## Ni0.6Fe0.4 (electrodeposited interconnected nanowire network, 298 K)
Measured results
Seebeck coefficient: -46 μV/K

## TiO (1400 K)
Measured results
Seebeck coefficient: -12 μV/K

## Mo (older Pb reference scale, 300 K)
Measured results
Seebeck coefficient: 5.6 μV/K

## Pt (absolute, approximate value, 298 K)
Measured results
Seebeck coefficient: -5 μV/K

## Pb0.99K0.01Te0.70Se0.25S0.05 (4.9e+19 carriers per cm³, p-type, 298 K)
Measured results
Seebeck coefficient: 47 μV/K

## Eu (500 K)
Measured results
Seebeck coefficient: 46 μV/K

## K (273 K)
Measured results
Seebeck coefficient: -12 μV/K

## NiSi2
Measured results
Seebeck coefficient: 7 μV/K

## Cu (293 K)
Measured results
Seebeck coefficient: 1.8 μV/K

## Zn57Mg34Er9 (icosahedral quasicrystal, 298 K)
Measured results
Seebeck coefficient: 7 μV/K

## CoNi2S4 (Fd-3m, spinel, 298 K)
Measured results
Seebeck coefficient: -2 μV/K

## CoSb3 (1.6e+19 carriers per cm³, skutterudite, p-type, doped with 0.1 at.% Sn)
Measured results
Seebeck coefficient: 60 μV/K

## Bi2S3 (polycrystal, 6.1e+18 carriers per cm³, n-type, undoped, 84% dense, 298 K)
Measured results
Seebeck coefficient: -361 μV/K

## La0.1Co4Sb12 (2.3e+20 carriers per cm³, skutterudite, nominal composition, measured void occupancy 4.9%)
Measured results
Seebeck coefficient: -152 μV/K

## TiAl3
Measured results
Seebeck coefficient: 4.5 μV/K

## Ti (99.93% pure, 273 K)
Measured results
Seebeck coefficient: 7.3 μV/K

## Au3Cu (disordered, 298 K)
Measured results
Seebeck coefficient: 0.5 μV/K

## CuAlO2 (film, 2.8e+17 carriers per cm³, delafossite, p-type, sputtered, annealed 30 min, oxygen-excess CuAlO2.01, 300 K)
Measured results
Seebeck coefficient: 120 μV/K

## CoSb3 (1.2e+20 carriers per cm³, skutterudite, Ni-doped, n-type, 298 K)
Measured results
Seebeck coefficient: -150 μV/K

## WO2 (polycrystal, spark plasma sintered, 863 K)
Measured results
Seebeck coefficient: -22 μV/K

## InAs0.9P0.1 (polycrystal, n-type, carriers 5e16 to 5e17 per cm3, 1073 K)
Measured results
Seebeck coefficient: -150 μV/K

## Zr (1000 K)
Measured results
Seebeck coefficient: -3 μV/K

## Re (orientation average, 273 K)
Measured results
Seebeck coefficient: -5 μV/K

## ScSi1.66
Measured results
Seebeck coefficient: -6.4 μV/K

## K (mean over range; scale has Pb near zero, 273 to 373 K)
Measured results
Seebeck coefficient: -14 μV/K

## ScS
Measured results
Seebeck coefficient: 0.5 μV/K

## Ba8Ga16Si30 (4.6e+20 carriers per cm³, clathrate, 500 K)
Measured results
Seebeck coefficient: -80 μV/K

## Hf (older Pb reference scale, 150 K)
Measured results
Seebeck coefficient: 2.5 μV/K

## Bi10Sb30Te60 (3.5e+19 carriers per cm³, p-type, in the basal plane, 300 K)
Measured results
Seebeck coefficient: 225 μV/K

## Ge0.9Mn0.1Te (2.3e+21 carriers per cm³, p-type, nominal composition, 298 K)
Measured results
Seebeck coefficient: 56 μV/K

## Zn0.98Al0.02O (ceramic, 9.5e+19 carriers per cm³, wurtzite, nominal composition, randomly oriented ceramic)
Measured results
Seebeck coefficient: -96 μV/K

## Pt (298 K)
Measured results
Seebeck coefficient: -5.3 μV/K